[measured] Al2O3 (α (sapphire)): melting point = 2053 °C
[measured] Mg2Sn (CaF2 type): melting point = 775 °C
[measured] BaH2 (approximate): melting point = 1200 °C
[measured] HNO3H2O (solid, congruent): melting point = -38 °C